Experimental results

## TiN0.83
Experimental results
Seebeck coefficient: -6 μV/K

## Sn0.97Cu0.03Se (polycrystal, 1.6e+17 carriers per cm³, p-type, 823 K)
Experimental results
Seebeck coefficient: 325.1 μV/K

## W (273 K)
Experimental results
Seebeck coefficient: 0.56 μV/K

## FeB29.5 (R-3m, 7.6e+18 carriers per cm³, β-rhombohedral, n-type, carrier density from Hall coefficient, 300 K)
Experimental results
Seebeck coefficient: -19 μV/K

## Hf (polycrystal, 500 K)
Experimental results
Seebeck coefficient: 8 μV/K

## Sc (polycrystal, 1550 K)
Experimental results
Seebeck coefficient: 10.5 μV/K

## Ga (100 K)
Experimental results
Seebeck coefficient: 0.5 μV/K

## LuB12
Experimental results
Seebeck coefficient: -3.6 μV/K